Laboratory data

As measured, K6Pr4(SO4)9(H2O)8 (C2/c setting, unique axis b) is found to have a unit cell of a = 18.57 Å, b = 7.07 Å, c = 31.535 Å.

FeSe0.88 (P4/nmm, tetragonal, weak hexagonal impurity phase present) was studied experimentally, and its unit cell equals a = 3.775 Å, c = 5.528 Å.

Zn2V2O7 (α) was studied experimentally, and its unit cell equals a = 7.429 Å, b = 8.34 Å, c = 10.098 Å.

U3Ni3Sb4 (I-43d, polycrystal, Y3Au3Sb4 type) was studied experimentally, and its unit cell equals a = 9.393 Å.

As measured, SrWO4 (I41/a, scheelite type) is found to have a unit cell of a = 5.4 Å, c = 11.91 Å.

As measured, Ag1.2Sn0.9Sb3S6 (orthorhombic) is found to have a unit cell of a = 12.89 Å, b = 19.15 Å, c = 4.22 Å.

As measured, H2O (R-3c, ice IV, metastable, at 1 atm, along c, 110 K) is found to have a unit cell of c = 17.05 Å.

PbBi2Te2S2 (aleksite, trigonal) was studied experimentally, and its unit cell equals c = 79.76 Å.

As measured, CuFeS2 (I-42d, chalcopyrite) is found to have a unit cell of a = 5.291 Å, c = 10.422 Å.

Mg2Al3(AlSi5O18) (indialite, beryl type) was studied experimentally, and its unit cell equals a = 9.77 Å, c = 9.352 Å.

KH2PO4 (H2_2 type) was studied experimentally, and its unit cell equals a = 7.45 Å, c = 6.98 Å.

Fe2CrO4 (Fd-3m, spinel, 293 K) was studied experimentally, and its unit cell equals a = 8.397 Å.